Take the bandgap of Li3CuO3 to be around 0.88 eV.

For Cu2CeSe3, the bandgap is around 0.22 eV.

$E_g$(copper cobaltite (CuCo2O4)) = 1.38 eV.

$E_g$(CuGa3S5) = 2.4 eV.